| composition | zone-centre TO phonon [cm⁻¹], lab-measured |
|---|---|
| ZnSe | 215 |